KI (Fm-3m, rock salt, Hill average of single-crystal constants, 298 K) | experimental | Poisson's ratio 0.29
Tc (P63/mmc, polycrystal, hcp, 298 K) | experimental | Poisson's ratio 0.31
Si (along [100]) | experimental | Poisson's ratio 0.28
SiC | experimental | Poisson's ratio 0.27
Cu (300 K) | experimental | Poisson's ratio 0.34
Ti (polycrystal, commercially pure 99.5 wt% Ti, annealed, 298 K) | experimental | Poisson's ratio 0.34
SiC (ceramic, α, pressureless sintered, 3.10 g/cm3) | experimental | Poisson's ratio 0.14
Bi0.5Sb1.5Te3 (zone melted, textured, along zone-melting direction) | experimental | Poisson's ratio 0.24
AgCl0.195Br0.805 (Fm-3m, rock salt, Hill average of single-crystal constants, 298 K) | experimental | Poisson's ratio 0.4
RbMnF3 (Pm-3m, perovskite, Hill average of measured single-crystal constants, 300 K) | experimental | Poisson's ratio 0.28
Na | experimental | Poisson's ratio 0.32
Mg2SiO4 (isotropic average from elastic moduli, 300 K) | experimental | Poisson's ratio 0.24
Mg (hcp) | experimental | Poisson's ratio 0.28
UN (Fm-3m, NaCl type) | experimental | Poisson's ratio 0.26
Al (-S12/S11 from single-crystal elastic constants, along [100], 298 K) | experimental | Poisson's ratio 0.38
Ni (polycrystal, soft, 293 K) | experimental | Poisson's ratio 0.31